Reported measurements

[experimental] Bi2Se3 (from oscillator fit, free-carrier term separated, in the basal plane, 298 K): electronic permittivity = 29